Laboratory data

- Ni6Fe2(OH)16(SO4)(H2O)7 (hydrohonessite): unit cell (lab-measured) a = 3.087 Å, c = 33.4 Å
- K2.4Ga2.4Ge1.6S8 (tetragonal): unit cell (lab-measured) a = 7.882 Å, c = 5.956 Å
- LiEu0.25Gd0.5Sm0.25(WO4)2 (I41/a, powder, scheelite, 298 K): unit cell (lab-measured) a = 5.207 Å, c = 11.277 Å
- Cr0.5Ni0.5 (Fm-3m, fcc A1, at solubility limit): unit cell (lab-measured) a = 3.582 Å
- Er1.17Fe4B4 (full superstructure period, 298 K): unit cell (lab-measured) c = 137.1 Å
- SrY2O4 (powder, 298 K): unit cell (lab-measured) a = 10.077 Å, b = 11.914 Å, c = 3.41 Å
- NbSe2 (1T): unit cell (lab-measured) a = 3.53 Å, c = 6.29 Å
- FeTa2O6 (P42/mnm, tapiolite, natural mineral): unit cell (lab-measured) a = 4.745 Å, c = 9.21 Å
- Nb0.527N0.473 (P-6m2, γ): unit cell (lab-measured) a = 2.958 Å, c = 2.779 Å
- AlN (film, graphite-like (g-AlN), few-monolayer epitaxial layer on nitrided Si(111)): unit cell (lab-measured) a = 3.08 Å
- PbAs2S4 (scleroclase, substructure cell only): unit cell (lab-measured) a = 19.62 Å, b = 7.89 Å, c = 4.19 Å
- Th8Al4H15.4 (I4/mcm, 83 K): unit cell (lab-measured) a = 7.62 Å, c = 6.541 Å
- Na5H2(PO4)(P2O7): unit cell (lab-measured) a = 10.862 Å, b = 8.426 Å, c = 7.001 Å
- Zn(OH)2 (sweetite): unit cell (lab-measured) a = 8.222 Å, c = 14.34 Å
- Y2Pb(SiS4)2: unit cell (lab-measured) c = 25.868 Å
- Al0.3CoCrFeNi (polycrystal, induction-melted): unit cell (lab-measured) a = 3.591 Å
- K6Na2(VO)2(SO4)7 (P43212): unit cell (lab-measured) a = 9.54 Å, c = 29.551 Å
- K0.78V10.44O17.22 (hollandite type, monoclinic I2/m, c unique): unit cell (lab-measured) a = 10.979 Å, b = 9.383 Å, c = 2.922 Å
- SmIr4B4 (P42/n, NdCo4B4 type): unit cell (lab-measured) a = 7.59 Å, c = 3.976 Å
- MgCaSiO4 (monticellite (olivine structure)): unit cell (lab-measured) a = 4.822 Å, b = 11.108 Å, c = 6.382 Å
- Ca10(PO4)6(OH)2 (hexagonal hydroxyapatite): unit cell (lab-measured) a = 9.424 Å, c = 6.879 Å
- PuMnO3 (perovskite, pseudocubic cell): unit cell (lab-measured) a = 3.86 Å
- ZrRe2 (P63/mmc, MgZn2 type (C14)): unit cell (lab-measured) a = 5.267 Å, c = 8.632 Å
- Mg0.42Mn1.74Al0.84O4 (spinel, at onset of tetragonal distortion): unit cell (lab-measured) a = 8.32 Å
- Fe7S8 (monoclinic pyrrhotite): unit cell (lab-measured) a = 12.811 Å, b = 6.87 Å, c = 11.885 Å
- PtSb (P63/mmc, NiAs type): unit cell (lab-measured) a = 4.13 Å, c = 5.483 Å
- Ca2MnO4 (I4/mmm, tetragonal): unit cell (lab-measured) a = 3.667 Å, c = 12.06 Å
- Cr2Al11 (orthorhombic): unit cell (lab-measured) a = 24.8 Å, b = 24.7 Å, c = 30.2 Å
- Ca2Fe(PO4)2(H2O)2 (messelite): unit cell (lab-measured) a = 5.8 Å, b = 6.6 Å, c = 5.5 Å
- MnNH4P3O9 (benitoite type): unit cell (lab-measured) a = 6.771 Å, c = 10.026 Å
- Ti2Cu (I4/mmm, MoSi2 type): unit cell (lab-measured) c = 10.784 Å
- U3O8 (β, orthorhombic): unit cell (lab-measured) a = 7.05 Å, b = 11.42 Å, c = 8.29 Å